- V (Im-3m, bcc, 298 K): Young's modulus (experimental) 128 GPa
- MgO (Fm-3m, periclase, rock salt type): Young's modulus (experimental) 303.4 GPa
- SiC (ceramic, α, sintered, Hexoloy): Young's modulus (experimental) 466 GPa
- Cu (maximum over crystal directions): Young's modulus (experimental) 195 GPa
- As2S3 (amorphous): Young's modulus (experimental) 15.8 GPa
- Nb (bcc): Young's modulus (experimental) 111 GPa
- Ge (n-type, along [111], 298 K): Young's modulus (experimental) 155 GPa
- Al2O3 (ceramic): Young's modulus (experimental) 364 GPa
- Si3N4 (ceramic, 1260 K): Young's modulus (experimental) 300 GPa
- H2O (ice): Young's modulus (experimental) 9.9 GPa
- Cu (Fm-3m, polycrystal, fcc, 298 K): Young's modulus (experimental) 128 GPa
- Si: Young's modulus (experimental) 179 GPa
- Co (in tension): Young's modulus (experimental) 206.84 GPa
- Si (along [100], 300 K): Young's modulus (experimental) 129.5 GPa
- BaSnO3 (Pm-3m, ceramic, cubic perovskite): Young's modulus (experimental) 244 GPa
- Al2O3 (sapphire, fiber): Young's modulus (experimental) 470 GPa
- Ir (Fm-3m, fcc, annealed, 298 K): Young's modulus (experimental) 530 GPa
- Ag (Fm-3m, fcc, annealed): Young's modulus (experimental) 76 GPa
- BeO (ceramic, 99.5% BeO): Young's modulus (experimental) 350 GPa
- Si3N4 (ceramic, bulk density 3.31 g/cm3): Young's modulus (experimental) 311 GPa
- Rh (fcc, 293 K): Young's modulus (experimental) 378 GPa
- C (graphite, whisker, along whisker axis): Young's modulus (experimental) 998 GPa
- Lu (P63/mmc, hcp, 300 K): Young's modulus (experimental) 68.4 GPa
- Mg57Cu34Nd9 (amorphous): Young's modulus (experimental) 54.2 GPa